Measured properties

P2O5 (M (rhombohedral)) | lab-measured | density 2.3 g/cm³